Na0.5Bi2.5Nb2O9 possesses a band gap of 3.46 eV.

It takes around 8.3 eV to lift an electron across the band gap of dicalcium pyrophosphate.